Take the band gap of Tl4GeSe4 to be 1.6 eV.

It takes about 1.71 eV to lift an electron across the band gap of Tl2CdGeSe4.